Laboratory data

| formula | formation enthalpy [kJ/mol], experimental |
|---|---|
| Cr2O3 (eskolaite, 298 K) | -1130 |
| HfCl3 | -778 |
| Cr2Se3 (γ, from Gibbs energy at 453 K and calorimetric entropies, 298.15 K) | -247 |
| Cu2O | -168 |
| SO3 (γ, 298 K) | -447 |
| LiOH (tetragonal, 298 K) | -487 |
| PbI2 | -166 |
| IBr (Cmc21, 298 K) | -10 |
| KO2 (298.15 K) | -285 |
| Li3N (298 K) | -165 |
| Tl6SI4 (298 K) | -595 |
| SiO2 (α-cristobalite, 298 K) | -909 |
| CdS (298 K) | -145 |
| Hg(CN)2 (298 K) | 262 |
| Al2O3 (α (corundum), 298 K) | -1670 |
| Fe(OH)2 (amorphous) | -569 |
| Ni(NH3)6Cl2 (cubic, 298 K) | -997 |
| Cr5O12 (298 K) | -2890 |
| (NH4)2S2O8 | -1660 |
| Ni7S6 | -549 |
| Cu(NO3)2(H2O)3 (298 K) | -1220 |
| AuSe (monoclinic, 298 K) | -7.9 |
| XeF4 (monoclinic) | -251 |
| BaO2(H2O)8 (298.15 K) | -3010 |
| MgSO4(H2O)2 (298 K) | -1900 |
| C70 (fullerene-C70, 298 K) | 2560 |
| ZrO2 (monoclinic, 298 K) | -1090 |
| AlCl3 (monoclinic, 298.15 K) | -704 |
| FeS (α, 298 K) | -100 |
| CdSe | -145 |
| Na2Ti2O5 (orthorhombic, 298 K) | -2510 |
| KI | -336 |